## LiNbO3 (at 325 nm, Li-rich, Li/Nb = 0.996, vapour transport equilibrated, in the basal plane, 298 K)
Measured results
refractive index: 2.6

## ZrO2 (at 589 nm, baddeleyite, least principal value)
Measured results
refractive index: 2.1

## BaTiSi3O9 (at 589 nm, benitoite, along c)
Measured results
refractive index: 1.8

## PbSeO4 (at 589 nm, kerstenite, least principal value)
Measured results
refractive index: 2

## Na2SO4 (at 589 nm, greatest principal value)
Measured results
refractive index: 1.5

## LiSiAlO4 (at 589 nm, biaxial form, least principal value)
Measured results
refractive index: 1.6

## Zn(NH3)6Cl2 (at 589 nm, along c)
Measured results
refractive index: 1.5

## La2OSiO4 (at 589 nm, middle principal value)
Measured results
refractive index: 1.9